- PbTiO3 (ceramic, tetragonal perovskite, 4 mol% Nb-doped, poled at 200 C and 60 kV/cm, 298 K): piezoelectric coefficient d33 (lab-measured) 40 pC/N
- K0.48Na0.52NbO3 (film, thin film on substrate): piezoelectric coefficient d33 (lab-measured) 45 pC/N